When SnS2 (Sn 3d5/2, Sn4+, for Sn) is measured, the core-level binding energy is 486.45 eV.

When Sb (3p1/2, for Sb) is measured, the core-level binding energy is 812.7 eV.

When Ni (2p3/2, relative to Fermi level, for Ni) is measured, the core-level binding energy is 852.7 eV.

Researchers measured K (2s, for K) and found that its core-level binding energy is 377 eV.